Measured properties

compound	activation energy of ionic conduction (experimental) [eV]
MgO (intrinsic, high temperature, high-purity crystals, for Mg)	3.5
Li3N (intrinsic, undoped, for Li)	0.26
(H3O)1.25Al11O17.125 (β-alumina, x about 0.25, before heating, for H, 298 to 673 K)	0.4
KH2PO4 (undoped, below 180 C, for H)	0.55
PbSnF4 (for F)	0.14
(ZrO2)0.92(Y2O3)0.08 (ceramic, grain bulk, high purity, for O)	1.05
LiCl (intrinsic, high-temperature range, 673 to 823 K)	1.415
SiO2 (amorphous, film, thermal oxide, from mobile ion drift mobility, for K)	1.1
Li6.5La2.5Ba0.5ZrTaO12 (garnet, for Li)	0.31
NaCl (Fm-3m, rock salt, for Na)	1.75
KBO2 (superionic phase above 930 K, from log(sigma T) vs 1/T, for K)	0.4
Zr0.88Ca0.12O1.88 (fluorite, 12 mol% CaO in ZrO2, for O)	1.1
(CeO2)0.99(Y2O3)0.01 (ceramic, grain bulk, oxygen pressure 10^5 Pa, for O)	0.7
KBO2 (low-temperature region below superionic transition, from log(sigma_i T) vs 1/T, 500 to 900 K)	0.72
AgBr (from fit of sigma, 413 to 523 K)	0.7
Ce0.8Yb0.2O1.9 (protonic conduction in H2O/H2 atmosphere, for H, 1500 to 1800 K)	0.92
Li3.3PO3.9N0.17 (film, LiPON, PLD in 200 mTorr N2, for Li)	0.58
ZrO2 (tetragonal, Y2O3-stabilised, approximate value, for O)	0.9
K2Sb4O11 (for K)	0.4
AgCl (523 to 723 K)	1.0298
Na3Zr2PSi2O12 (polycrystal, pressed microcrystals, for Na)	0.29
Rb4Cu16I7Cl13 (approximate, at and above ambient temperature, for Cu)	0.1
AgI (α, superionic phase above 147 C, for Ag)	0.05
Li2B4O7 (above 390 K, disordered lithium sublattice, for Li, along [001])	0.36
KI (anion contribution, for I, 703 to 873 K)	2.31
Ca3(PO4)2 (α-bar (high-temperature), with P2O5 excess, tentatively assigned to Ca vacancies, for Ca, 1723 to 1923 K)	1.2
Y0.05Mo0.05Er0.10Bi0.80O1.575 (Fm-3m, ceramic, cubic fluorite, high-temperature range, for O, 873 to 1073 K)	0.6353
NaI (intrinsic, 623 to 873 K)	1.23
CsF (Fm-3m, NaCl structure, 603 to 823 K)	0.85
NaI (low-temperature term of two-term fit)	0.555
PbI2 (partial conductivity of lead ions, for Pb, 423 to 648 K)	1.2926
Zr0.9Sc0.2O2.1 (fluorite, 10 mol% Sc2O3 in ZrO2, for O)	0.65